Reported measurements

By experiment, one obtains for SiO2 (amorphous, fused silica, approximate mean, ordinary or slightly elevated temperatures) a linear thermal expansion coefficient of 0.5 10⁻⁶/K.

Measurements on CeS1.5 (293 to 1273 K) yield a linear thermal expansion coefficient of 13 10⁻⁶/K.

Measurements on Mg2Al4Si5O18 (cordierite) yield a linear thermal expansion coefficient of 0.57 10⁻⁶/K.

Measurements on B (polycrystal, 298 to 573 K) yield a linear thermal expansion coefficient of 4.8 10⁻⁶/K.

By experiment, one obtains for NaAlSi3O8 (albite, in the basal plane) a linear thermal expansion coefficient of 4 10⁻⁶/K.

By experiment, one obtains for SrF2 (270 K) a linear thermal expansion coefficient of 18 10⁻⁶/K.

By experiment, one obtains for Ti2SC (along c) a linear thermal expansion coefficient of 8.8 10⁻⁶/K.

Measurements on SiO2 (amorphous, fused silica, high-grade fused quartz, 99.5% SiO2, 273 to 1273 K) yield a linear thermal expansion coefficient of 0.5 10⁻⁶/K.